compound & method & superconducting temperature [K] \\
\hline
YBa2Cu3O7 (zero resistance, zero field, melt-textured bulk) & experiment & 92.2 \\
CHf0.6Nb0.4 (Fm-3m, B1) & experiment & 4.5 \\